[measured] Li (298 K): heat capacity = 25 J/(mol K)
[measured] Zn (293 K): heat capacity = 25 J/(mol K)
[measured] CaCO3 (calcite, 298.15 K): heat capacity = 83 J/(mol K)
[measured] Ag2Te (288 to 373 K): heat capacity = 97 J/(mol K)
[measured] RbI (298 K): heat capacity = 53 J/(mol K)
[measured] C (diamond): heat capacity = 6.1 J/(mol K)
[measured] Mg(NO3)2(H2O)6 (solid): heat capacity = 472 J/(mol K)
[measured] Cu2S (chalcocite, 298.15 K): heat capacity = 77 J/(mol K)
[measured] UO2(NO3)2(H2O)2 (298.15 K): heat capacity = 278 J/(mol K)
[measured] RbClO3 (R3m, 298 K): heat capacity = 103 J/(mol K)
[measured] Pt: heat capacity = 26 J/(mol K)
[measured] Zn (historical 1819 data): heat capacity = 25 J/(mol K)